Reported measurements

Experiments find that VGe2 (powder, C40 (CrSi2 type), metastable, synthesized at high pressure) has a unit cell of a = 4.806 Å, c = 6.634 Å.
Experiment gives Rh0.6Ni1.4MnSn (Fm-3m, L2_1 Heusler) a unit cell of a = 6.117 Å.
Experiment gives NaN3 (R-3m, F5_1, trigonal) a unit cell of a = 3.646 Å, c = 15.214 Å.
Experiment gives Zr4Co4Si7 (I4/mmm, Co4Zr4Ge7 type) a unit cell of a = 12.935 Å, c = 5.09 Å.
Experiments find that Y2Cu2O5 has a unit cell of a = 10.805 Å, b = 3.496 Å, c = 12.461 Å.
Experiment gives Ca0.86Sr0.14CuO2 (P4/mmm, defect perovskite, tetragonal) a unit cell of a = 3.861 Å, c = 3.2 Å.
Experiments find that Hg3Zr (Pm-3m, ordered Cu3Au type) has a unit cell of a = 4.365 Å.
Experiment gives Fe2SiO4 (Fd-3m, ringwoodite (spinel), synthetic) a unit cell of a = 8.234 Å.
Experiments find that I (orthorhombic, 298 K) has a unit cell of a = 7.27 Å, b = 9.79 Å, c = 4.79 Å.
Experiment gives GaN (hexagonal, 300 K) a unit cell of a = 3.18 Å, c = 5.17 Å.
Experiment gives Fe4.75Ni5.25S8 (pentlandite, cubic) a unit cell of a = 10.095 Å.
Experiment gives Mn2As (P4/nmm, Cu2Sb type) a unit cell of a = 3.78 Å, c = 6.25 Å.
Experiments find that RbAlSi3O8 (high sanidine, 298 K) has a unit cell of a = 8.839 Å, b = 13.034 Å, c = 7.182 Å.
Experiment gives CuAlS2 (I-42d, chalcopyrite, 298 K) a unit cell of a = 5.32 Å, c = 10.43 Å.
Experiments find that Nd2Pb(SiS4)2 (powder) has a unit cell of a = 8.942 Å, c = 26.492 Å.
Experiment gives I (orthorhombic, Bmab axis setting, 299 K) a unit cell of a = 7.27 Å, b = 9.793 Å, c = 4.79 Å.
Experiments find that La2GeS5 (monoclinic) has a unit cell of b = 7.675 Å.
Experiment gives LiSm9(SiO4)6O2 (P63/m, powder, apatite) a unit cell of a = 9.464 Å, c = 6.918 Å.
Experiments find that Mg5(BO3)O(OH)5(H2O)2 (wightmanite) has a unit cell of a = 13.46 Å, b = 3.102 Å, c = 18.17 Å.
Experiments find that CdHg (body-centred tetragonal) has a unit cell of a = 3.94 Å, c = 2.916 Å.
Experiments find that CoGe (P213, FeSi type (B20)) has a unit cell of a = 4.637 Å.
Experiments find that LiAlSiO4 (high eucryptite) has a unit cell of a = 10.55 Å, c = 11.22 Å.
Experiment gives NiP2 (NiP2 type, monoclinic) a unit cell of c = 6.074 Å.
Experiment gives DyCoAl (P63/mmc, MgZn2 type) a unit cell of a = 5.342 Å, c = 8.497 Å.